Measured properties

In the laboratory, Pt (for H, 573 to 973 K) shows an activation energy of diffusion of 0.25585 eV.
According to lab measurements, Si (indirect, from dissociative diffusion of Au, for Si) has an activation energy of diffusion of 4.9 eV.
In the laboratory, MnCl2 (self-diffusion, above 330 C, anion vacancies form, for Cl, 603 to 693 K) shows an activation energy of diffusion of 1.6 eV.
According to lab measurements, Ni (above Curie temperature, for H) has an activation energy of diffusion of 0.42 eV.
According to lab measurements, CsI (for Cs, 523 to 773 K) has an activation energy of diffusion of 1.74 eV.
In the laboratory, Zn (for Zn, in the basal plane) shows an activation energy of diffusion of 0.99738 eV.
In the laboratory, Pb0.965Sn0.035 (for Sn) shows an activation energy of diffusion of 1.02 eV.
In the laboratory, KCl (for Cs, 843 to 1023 K) shows an activation energy of diffusion of 1.75 eV.
In the laboratory, Ge (for Fe, 1023 to 1173 K) shows an activation energy of diffusion of 1.08 eV.
According to lab measurements, Si (mean of several measurements, above about 800 C, for Bi) has an activation energy of diffusion of 3.66 eV.
In the laboratory, H3OUO2PO4(H2O)3 (for H) shows an activation energy of diffusion of 0.27 eV.
According to lab measurements, Co (Fm-3m, α (fcc), for Co) has an activation energy of diffusion of 2.99 eV.
In the laboratory, Fe (Im-3m, bcc, from Snoek relaxation time, dilute interstitial solute, for N) shows an activation energy of diffusion of 0.82 eV.
According to lab measurements, TiAl (γ, 53-56 at.% Al, for Ti) has an activation energy of diffusion of 2.59 eV.
According to lab measurements, Fe (Im-3m, α (bcc), for C) has an activation energy of diffusion of 0.87371 eV.
In the laboratory, Si (for In) shows an activation energy of diffusion of 3.87 eV.
In the laboratory, Ta (bcc, below -75 C, small H concentration, for H) shows an activation energy of diffusion of 0.04 eV.
In the laboratory, Al (dilute, for He, 723 to 873 K) shows an activation energy of diffusion of 1.58 eV.
According to lab measurements, Ge (for Ag) has an activation energy of diffusion of 0.99738 eV.
According to lab measurements, Au (for Ag) has an activation energy of diffusion of 1.7443 eV.
In the laboratory, Cu (fcc, dilute limit, for H) shows an activation energy of diffusion of 0.4 eV.
According to lab measurements, Au (fcc, for Au) has an activation energy of diffusion of 1.76 eV.
According to lab measurements, Cu2O (oxygen pressure 0.13 atm, for O, 1293 to 1393 K) has an activation energy of diffusion of 1.7 eV.
According to lab measurements, Ti (P63/mmc, α, for C, 973 to 1153 K) has an activation energy of diffusion of 1.8863 eV.
According to lab measurements, InSb (for Fe) has an activation energy of diffusion of 0.25 eV.
In the laboratory, Al (for Si, 753 to 893 K) shows an activation energy of diffusion of 1.42 eV.
According to lab measurements, Ag (Sb-124 tracer, trace amounts, for Sb, 922 to 1208 K) has an activation energy of diffusion of 1.7086 eV.
In the laboratory, Ta (Im-3m, bcc, from Snoek relaxation time, dilute interstitial solute, for C) shows an activation energy of diffusion of 1.67 eV.
In the laboratory, Si (intrinsic diffusion, low doping, for Sb) shows an activation energy of diffusion of 3.65 eV.
In the laboratory, InSb (high Zn concentration, for Zn) shows an activation energy of diffusion of 2.61 eV.
According to lab measurements, SnO2 (polycrystal, in air, for Sn, 1253 to 1653 K) has an activation energy of diffusion of 5.14 eV.
In the laboratory, Ta (volume diffusion, Nb-95 tracer, for Nb, 1273 to 2773 K) shows an activation energy of diffusion of 4.3538 eV.